Values from experiment

According to lab measurements, Cd2Bi2O4I2 (for Cd-O) has a bond length of 2.32 Å.
According to lab measurements, InSb (zincblende, for In-Sb, 298 K) has a bond length of 2.805 Å.
In the laboratory, BiPd (α, for Pd-Bi) shows a bond length of 2.74 Å.
In the laboratory, GaAs (for Ga-As) shows a bond length of 2.43 Å.
According to lab measurements, Y2O3 (for Y-O) has a bond length of 2.27 Å.
In the laboratory, Li2WO4 (mean over LiO4 tetrahedron, second Li site, for Li-O) shows a bond length of 1.97 Å.
In the laboratory, V3Al (Pm-3n, A15, for V-V) shows a bond length of 2.415 Å.
According to lab measurements, FeS2 (marcasite, for S-S) has a bond length of 2.22 Å.
In the laboratory, YTaO4 (powder, M' (monoclinic), shortest of four distances, doped with 5 mol% Eu3+ and Tb3+, for Y-O) shows a bond length of 2.296 Å.
In the laboratory, InSb (four-coordinated, for In-Sb) shows a bond length of 2.81 Å.
In the laboratory, LiGaGe (P63mc, hP6-LiGaGe type, for Ga-Ge) shows a bond length of 2.542 Å.
In the laboratory, PH4I (hydrogen bond H...I contact, not the covalent P-H bond, for H-I) shows a bond length of 2.85 Å.